By experiment, one obtains for Ni ((111) face, desorption energy, for CO) a heat of adsorption of 26 kcal/mol.
Measurements on Al2O3 (chemisorption, for H2O, 491 to 717 K) yield a heat of adsorption of 18.3 kcal/mol.
By experiment, one obtains for Cr2O3 (chemisorption, separated from physisorption, for N2, 90 K) a heat of adsorption of 8 kcal/mol.
By experiment, one obtains for Fe (initial heat, mobile molecular adsorption, for N2, 90 K) a heat of adsorption of 10 kcal/mol.
Measurements on Cr2O3 (powder, outgassed at 400 C, small gas charges, for D2, 90 K) yield a heat of adsorption of 5.4 kcal/mol.
Measurements on C ((0001) face, graphite, for CH4) yield a heat of adsorption of 3.4 kcal/mol.
Measurements on MnO2 (van der Waals adsorption, below 0 C, for O2) yield a heat of adsorption of 2.3 kcal/mol.
Measurements on CoCl2 (zero surface coverage, for chlorobenzene, 323 to 353 K) yield a heat of adsorption of 10.7 kcal/mol.
By experiment, one obtains for W ((110) face, bcc, for CO) a heat of adsorption of 27 kcal/mol.
By experiment, one obtains for Pt ((111) face, binding energy of adsorbate to surface, for NO) a heat of adsorption of 27 kcal/mol.
By experiment, one obtains for Ni ((110) face, initial, low coverage, for CO) a heat of adsorption of 30 kcal/mol.
By experiment, one obtains for W (desorption energy, for Ba) a heat of adsorption of 87.2 kcal/mol.
By experiment, one obtains for Ni ((111) face, per H atom, atomic hydrogen chemisorption energy, for H) a heat of adsorption of 63 kcal/mol.
By experiment, one obtains for Cr2O3 (initial heat, reduced surface, for O2, 298 K) a heat of adsorption of 55 kcal/mol.
Measurements on Pd (film, zero coverage, evaporated film, for H2) yield a heat of adsorption of 27 kcal/mol.
By experiment, one obtains for Rh ((111) face, M-H bond energy, relative to free H atoms, derived from H2 desorption energy, for H) a heat of adsorption of 61 kcal/mol.
Measurements on Ta (atomically clean surface, for H) yield a heat of adsorption of 77 kcal/mol.
By experiment, one obtains for Fe (film, initial heat, evaporated film, for O2) a heat of adsorption of 136 kcal/mol.
By experiment, one obtains for Pd ((100) face, initial, extrapolated to zero coverage, for CO) a heat of adsorption of 36.5 kcal/mol.
Measurements on Ni ((110) face, for CO, 298 K) yield a heat of adsorption of 32.7 kcal/mol.
Measurements on Ni (dilute layer, chemisorption, for CO) yield a heat of adsorption of 35 kcal/mol.
Measurements on Rh (film, initial heat, for CO) yield a heat of adsorption of 47 kcal/mol.
Measurements on Ag ((111) face, dissociative adsorption, for O2) yield a heat of adsorption of 39.9 kcal/mol.
Measurements on Ir ((100) face, fcc, maximum, initial low coverage, for Xe) yield a heat of adsorption of 7.5 kcal/mol.